Reported measurements

- Gd2IC (P63/mmc): unit cell (measured) a = 3.801 Å, c = 14.794 Å
- SiO2 (β-quartz, 870 K): unit cell (measured) a = 5.02 Å, c = 5.49 Å
- PuB4 (P4/mbm, UB4 type): unit cell (measured) a = 7.1 Å, c = 4.014 Å
- Mg2Si (Fm-3m, C1): unit cell (measured) a = 6.3 Å
- MnO(OH) (manganite): unit cell (measured) a = 8.94 Å, b = 5.28 Å, c = 5.74 Å
- FeN (P63/mmc, NiAs type, idealized composition, at 0.1 MPa after high-pressure synthesis): unit cell (measured) a = 2.8 Å, c = 5.015 Å
- LaRh2Ge2 (I4/mmm, CeAl2Ga2 type): unit cell (measured) a = 4.184 Å, c = 10.541 Å
- Ge10Sb2Te13 (Fm-3m, powder, cubic NaCl type, 473 K): unit cell (measured) a = 6.003 Å
- BN (graphite-like layered): unit cell (measured) a = 2.49 Å
- Fe (powder, bcc, carbonyl iron powder): unit cell (measured) a = 2.866 Å
- Cu0.5Li0.5InTe2 (I-42d, chalcopyrite): unit cell (measured) a = 6.277 Å, c = 12.495 Å
- YBa2Cu3O7 (ceramic, orthorhombic, oxygen-deficient O7-x): unit cell (measured) a = 3.822 Å, b = 3.891 Å, c = 11.677 Å
- (NH4)2LiBi(NO2)6: unit cell (measured) a = 10.65 Å
- SrHgSnSe4 (orthorhombic): unit cell (measured) a = 21.903 Å, b = 21.906 Å, c = 13.501 Å
- SbNbO4 (Pn2_1a setting): unit cell (measured) a = 5.561 Å, b = 11.808 Å, c = 4.932 Å
- FeSi2 (P4/mmm, tetragonal FeSi2 type): unit cell (measured) a = 2.679 Å, c = 5.12 Å
- Cs3Fe2Cl9 (hexagonal, Cs3As2Cl9 type): unit cell (measured) a = 7.28 Å, c = 8.9 Å
- AlLi (δ, precipitate in Al-Li alloys): unit cell (measured) a = 6.38 Å
- BaHPO4 (orthorhombic): unit cell (measured) a = 4.61 Å, b = 14.08 Å, c = 17.1 Å
- B10.5C: unit cell (measured) a = 5.651 Å
- ZrRh3 (Pm-3m, Cu3Au type): unit cell (measured) a = 3.927 Å
- (NH4)2In2Sn2Se8 (monoclinic): unit cell (measured) a = 7.81 Å, b = 12.465 Å, c = 18.366 Å
- K3(Cu5AlO2)(AsO4)4 (dmisokolovite): unit cell (measured) a = 17.085 Å, b = 5.719 Å, c = 16.533 Å
- SeO2 (tetragonal): unit cell (measured) a = 8.35 Å, c = 5.05 Å
- WC (P-6m2, Bh): unit cell (measured) a = 2.9 Å, c = 2.83 Å
- MgCO3: unit cell (measured) a = 4.632 Å, c = 14.991 Å
- AlN (wurtzite): unit cell (measured) a = 3.112 Å
- Gd2Fe14B (P42/mnm, 298 K): unit cell (measured) a = 8.772 Å
- AlPO4(H2O)2 (variscite): unit cell (measured) a = 9.57 Å, b = 9.87 Å, c = 8.52 Å
- Cu0.804Al0.196 (Fm-3m, fcc (A1), solid solution at solubility limit): unit cell (measured) a = 3.666 Å
- TiO (Fm-3m, NaCl-type): unit cell (measured) a = 4.19 Å
- La2C3 (I-43d, Pu2C3 type): unit cell (measured) a = 8.82 Å